As measured, Ca3Al2(SiO4)3 (Ia-3d, grossular garnet, 1300 K) is found to have a Grüneisen parameter of 1.1.
As measured, Pd (at normal volume (V/V0 = 1)) is found to have a Grüneisen parameter of 2.2.
As measured, Mg (heat capacity taken from Debye model, 298 K) is found to have a Grüneisen parameter of 1.7.
Ga (orthorhombic, 293 K) was studied experimentally, and its Grüneisen parameter equals 1.4.
As measured, Pt is found to have a Grüneisen parameter of 2.6.
TlBr (Pm-3m, CsCl type, 298 K) was studied experimentally, and its Grüneisen parameter equals 2.4.
As measured, Mo is found to have a Grüneisen parameter of 1.6.
As measured, CuCl (F-43m, zincblende) is found to have a Grüneisen parameter of 0.89.
As measured, FeCO3 (R-3c, calcite type, thermodynamic) is found to have a Grüneisen parameter of 1.2.
As measured, Rb (high-temperature limit) is found to have a Grüneisen parameter of 1.1.
As measured, Ca3Al2(SiO4)3 (grossular garnet, 600 K) is found to have a Grüneisen parameter of 1.2.
As measured, B (β, high-temperature limit) is found to have a Grüneisen parameter of 1.
LiF (Fm-3m, rock salt, from expansion, bulk modulus and heat capacity, 295 K) was studied experimentally, and its Grüneisen parameter equals 1.6.
NaClO3 was studied experimentally, and its Grüneisen parameter equals 1.9.
Al2O3 (1800 K) was studied experimentally, and its Grüneisen parameter equals 1.4.
MgO (thermodynamic gamma) was studied experimentally, and its Grüneisen parameter equals 1.5.